Measured properties

- FeF3 (293 K): density (measured) 3.52 g/cm³
- Cu (polycrystal, commercial grade rod): density (measured) 8.9 g/cm³
- CaAl3(PO4)(SO4)(OH)6 (R-3m, woodhouseite, calculated from X-ray cell): density (measured) 3.02 g/cm³
- VBr2 (hexagonal): density (measured) 4.58 g/cm³